Reported measurements

compound & method & refractive index \\
\hline
Sr2SiO4 (at 486.1 nm, least principal value) & experiment & 1.74 \\
InP (at 2066.4 nm) & experiment & 3.129 \\
CsGa(SO4)2(H2O)12 (at 718 nm, alum, relative to air, 290 to 295 K) & experiment & 1.4605 \\
Si (at 600 nm) & experiment & 3.941 \\